With a band gap of around 2.12 eV, Nd₄InSbS₉ is a semiconductor. For Ce₃PdIn₁₁, the band gap is zero.